Reported measurements

formula, source, nanoindentation hardness [GPa]
"Cr0.52Al0.48N (Fm-3m, film, B1 NaCl type, sputtered 600 nm film on Si(100), nanocrystalline)", experimental, 24